Reported measurements

[lab-measured] Fe0.92O (Fm-3m, rock salt, Hill average of single-crystal constants, 298 K): shear modulus = 46 GPa
[lab-measured] Fe (isotropic aggregate, 293 K): shear modulus = 81 GPa
[lab-measured] Pt0.826Rh0.174 (10 wt% Rh, 1073 K): shear modulus = 65 GPa
[lab-measured] Zr (polycrystal, iodide crystal-bar Zr, 298 K): shear modulus = 33 GPa
[lab-measured] CaSO4(H2O)2 (gypsum, isotropic aggregate, 298 K): shear modulus = 16 GPa
[lab-measured] Fe (polycrystal, 293 K): shear modulus = 82 GPa
[lab-measured] Ca: shear modulus = 7.4 GPa
[lab-measured] Ti3SiC2 (polycrystal, 298 K): shear modulus = 144 GPa
[lab-measured] Ag (treated as isotropic solid): shear modulus = 34 GPa
[lab-measured] ZnO (polycrystal, hexagonal, polycrystal average from single-crystal data, 293 K): shear modulus = 45 GPa
[lab-measured] Mg2SiO4 (polycrystal, β): shear modulus = 110 GPa
[lab-measured] CaCO3 (calcite, isotropic polycrystalline average): shear modulus = 29 GPa